Experimental results

compound	activation energy of diffusion (measured) [eV]
Si (amorphous, film, glow-discharge hydrogenated a-Si:H, effusion type experiments, for H)	1.4
SiO2 (amorphous, for P)	1.6
Ni (fcc, for Ni)	2.9
NaCl (saturation value, fully associated complexes; simultaneous with Pb, for Cd, 620 to 842 K)	0.86
W (for S, along [110], 2173 to 2473 K)	3
CdO (oxygen pressure 1 atm, for O, 903 to 1128 K)	4
Si (singly negative defect term only, for Sb)	4.1
Ni (from jump frequency in dilute Ni alloys, for D, 125 to 160 K)	0.4
Al (fcc, impurity diffusion, for Mg)	1.2
Si (intrinsic diffusivity, used in concentration-dependent diffusion relations, for As)	4.1
Si (approximate value, for P)	3.7
Si (for Pd, 1223 to 1373 K)	0.89
Si (neutral defect component, equilibrium, for P)	3.7
Si (for Se, 1073 to 1523 K)	2.5
Si (intrinsic doping conditions, for B)	3.5
Ca0.67Na0.33Al1.67Si2.33O8 (plagioclase, in air, for Yb, along perpendicular to [010])	5.2
Si0.8Ge0.2 (unstrained, for Ge)	4
GaSb (for Ga)	3.1
GaAs (for Co)	2.3
Si (for In)	3.9
Si (above 1050 C, for Si)	5
Nb (for N, 573 K)	1.6
Fe3O4 (polycrystal, composition Fe2.993O4, for Fe, 1023 to 1273 K)	2.4
InAs (F-43m, zincblende, for Mg)	1.2